Experiment gives C (Fd-3m, diamond, natural diamond) a breakdown field of 10 MV/cm. Experiment gives Y3Al5O12 (at 1060 nm, Nd-doped; optical breakdown, 30 ps Nd:YAG laser pulses) a breakdown field of 9.82 MV/cm. Experiment gives SiC (P63mc, 4H, along c, 298 K) a breakdown field of 2.2 MV/cm. Experiment gives Si3N4 (amorphous, film, film with permittivity 6.3) a breakdown field of 6.3 MV/cm. Experiments find that SiC (4H, 300 K) has a breakdown field of 3 MV/cm. Experiment gives GaN (approximate critical field) a breakdown field of 3 MV/cm. Experiments find that SiO2 (amorphous, film, PECVD, on GaN) has a breakdown field of 2.5 MV/cm. Experiments find that Si3N4 (amorphous, film, PECVD) has a breakdown field of 10 MV/cm.